Researchers measured SiO2 (alpha, 298 K) and found that its formation enthalpy is -910.94 kJ/mol.